formula	bulk modulus (experimental) [GPa]
Al5BO9 (ceramic, 99% dense)	148
VH0.5 (298 K)	193.5
Na	5.8
ZnCr2O4 (spinel)	183.1
TiO2 (I41/amd, anatase, isothermal, 298 K)	190
Ce (γ, 298 K)	21.5
Hf (P63/mmc, polycrystal, hcp, 298 K)	109
InN (P63mc, wurtzite)	140
Li (155 K)	12.5
Fe (Im-3m, bcc, isothermal)	165
KF	30.2
Cu0.9519Al0.0481	136.3
Rh (Fm-3m, fcc, annealed, 298 K)	280
Pb5Ge3O11 (trigonal, Hill average of single-crystal constants, adiabatic, 298 K)	39.44
ZnFe2O4 (Fd-3m, franklinite, spinel, isothermal, K' fixed at 4, 298 K)	180
Au (isothermal, 298 K)	166.6
Al2O3 (R-3c, ceramic, α, 99.9% pure, grain size 15-45 um)	234
CeO2 (powder, α-PbCl2 type, isothermal, high-pressure phase, extrapolated to zero pressure, K' assumed 4)	304
Pd	184.4
BaTiO3 (polycrystal, tetragonal, polycrystal average from single-crystal data, 293 K)	177
RbI (Fm-3m, NaCl structure, 298 K)	11.08
CaO (adiabatic, 600 K)	107.6
Fe0.986C0.014 (P63/mmc, hcp, equation-of-state fit extrapolated to zero pressure)	168.9
CuMoO4 (P-1, powder, γ, second-order Birch-Murnaghan fit, B0' fixed at 4)	62